compound & method & cohesive energy [kJ/mol] \\
\hline
K (enthalpy of formation of the gaseous atom) & experiment & 90.14 \\
Sc (standard sublimation enthalpy to atoms) & experiment & 378 \\
InSb (enthalpy of atomization) & experiment & 523 \\
Tl (atomisation enthalpy) & experiment & 182 \\